{"formula": "(HClO4)2(H2O)7 (solid)", "source": "measured", "melting point [°C]": -41.4}
{"formula": "Sr0.7Nd0.3Al0.35Nb0.35Ga0.3O3 (cubic perovskite)", "source": "measured", "melting point [°C]": 1582}
{"formula": "FeO (wustite)", "source": "measured", "melting point [°C]": 1370}
{"formula": "Hg3S2I2 (syntectic, melts into two immiscible liquids)", "source": "measured", "melting point [°C]": 385}
{"formula": "RbF", "source": "measured", "melting point [°C]": 785}
{"formula": "Na2S2O3(H2O)5", "source": "measured", "melting point [°C]": 50}
{"formula": "TiCo2 (TiCo2(h), Laves, incongruent, Co-rich at 68.75 at.% Co)", "source": "measured", "melting point [°C]": 1210}
{"formula": "Rb2ZrI6", "source": "measured", "melting point [°C]": 737}
{"formula": "PuSi (congruent)", "source": "measured", "melting point [°C]": 1576}
{"formula": "HgIn2Te4", "source": "measured", "melting point [°C]": 708}
{"formula": "Rb2MnF4", "source": "measured", "melting point [°C]": 796}
{"formula": "S (monoclinic I)", "source": "measured", "melting point [°C]": 119}
{"formula": "H2S3", "source": "measured", "melting point [°C]": -52}
{"formula": "Mo2B5 (R-3m, Mo2B5 type)", "source": "measured", "melting point [°C]": 2100}
{"formula": "HSO3F (freezing point)", "source": "measured", "melting point [°C]": -89}
{"formula": "RbTiBr3", "source": "measured", "melting point [°C]": 840}
{"formula": "Mo2B5 (hexagonal)", "source": "measured", "melting point [°C]": 2210}
{"formula": "CdLa2Se4 (I-43d, Th3P4 type, congruent)", "source": "measured", "melting point [°C]": 1441}
{"formula": "ZnSO4(H2O)7", "source": "measured", "melting point [°C]": 40}
{"formula": "CaFeSi2O6 (hedenbergite composition, after transformation at 965 C to wollastonite-ferrosilite solid solution)", "source": "measured", "melting point [°C]": 1202}
{"formula": "Na3Hg2 (incongruent (peritectic))", "source": "measured", "melting point [°C]": 123}
{"formula": "ThC1.94", "source": "measured", "melting point [°C]": 2610}
{"formula": "USn3 (Pm-3m, Cu3Au type (L1_2), incongruent (peritectic))", "source": "measured", "melting point [°C]": 1350}
{"formula": "ThO2 (cubic)", "source": "measured", "melting point [°C]": 3390}